ZrMo2 is a metal, with no band gap.

Zr4Al3 has no band gap: it is a metal.